Laboratory data

composition	heat capacity (measured) [J/(mol K)]
CuGa2O4 (298 K)	135.03
Te (α-Te, 298 K)	25.73
W (bcc, 293 K)	24.6
Al2O3 (R-3c, sapphire, lightly Ti3+-doped laser crystal)	77
Au (from polynomial fit to data, 298 K)	25.406
SiO2 (amorphous)	40.2
U3O8 (298.15 K)	238
BeSO4 (tetragonal, 298 K)	85.7
ZnF2 (298 K)	65.7
P (red, mean over 0-100 C, 273 to 373 K)	22.1
AlF3 (α, 298 K)	74.85
Ca (298.2 K)	25.7
V2O4 (298 K)	118
W (298 K)	24.9
Pb(BO2)2 (298 K)	107.6
Pd (mean over 0-100 °C, 273 to 373 K)	25.5